Experiment gives Be (polycrystal, averaged literature data, extrapolated to 0 K with empirical linear temperature law, 0 K) a shear modulus of 156.91 GPa. Experiment gives MgSiO3 (perovskite, 298 K) a shear modulus of 177 GPa. Experiment gives Ni (polycrystal, cold-drawn) a shear modulus of 79.4 GPa. Experiment gives CdS (greenockite, isotropic average, 298 K) a shear modulus of 16.9 GPa. Experiment gives SiC (ceramic, alpha, sintered, 1273 K) a shear modulus of 169 GPa. Experiment gives TiB2 a shear modulus of 227 GPa. Experiments find that CaO (isotropic average, 1200 K) has a shear modulus of 67.56 GPa. Experiments find that U (polycrystal, averaged literature data, extrapolated to 0 K with empirical linear temperature law, 0 K) has a shear modulus of 82.77 GPa. Experiment gives SrMoO4 a shear modulus of 33 GPa. Experiments find that Pr (isotropic aggregate, extrapolated to 0 K, averaged literature data, 0 K) has a shear modulus of 15 GPa. Experiments find that Ni2SiO4 (Fd-3m, spinel, 298 K) has a shear modulus of 106 GPa. Experiments find that V (Im-3m, polycrystal, bcc) has a shear modulus of 48.1 GPa.